Values from experiment

As measured, Ag0.970Pd0.030 (formula converted from nominal weight percent) is found to have a resistivity of 2.9 μΩ cm.

As measured, Mo2B5 (rhombohedral) is found to have a resistivity of 18 μΩ cm.

As measured, Ta55Ir45 (amorphous) is found to have a resistivity of 218 μΩ cm.

As measured, Ag (600 K) is found to have a resistivity of 3.53 μΩ cm.

Cu (bulk) was studied experimentally, and its resistivity equals 1.72 μΩ cm.

As measured, Ce (Fm-3m, γ, 298 K) is found to have a resistivity of 74.4 μΩ cm.

As measured, W (200 K) is found to have a resistivity of 3.18 μΩ cm.

As measured, SrCrO3 (Pm-3m, cubic perovskite, printed as conductivity, 298 K) is found to have a resistivity of 400 μΩ cm.

As measured, Pt (99.9% pure, annealed, residual resistivity ratio 34, 800 K) is found to have a resistivity of 29.51 μΩ cm.

Ag (298 K) was studied experimentally, and its resistivity equals 1.61 μΩ cm.

As measured, Cu0.7Zn0.3 (brass, nominal 70/30 composition, 273 K) is found to have a resistivity of 5.87 μΩ cm.

As measured, Pt0.552Rh0.448 (polycrystal, annealed wire, 293 K) is found to have a resistivity of 18.9 μΩ cm.

As measured, Au (99.9% pure, 467.5 K) is found to have a resistivity of 3.77 μΩ cm.

Ta4.5Si (hexagonal) was studied experimentally, and its resistivity equals 174.5 μΩ cm.

As measured, Pd (fcc, 273 K) is found to have a resistivity of 10.8 μΩ cm.

As measured, Cr (polycrystal, 900 K) is found to have a resistivity of 39.9 μΩ cm.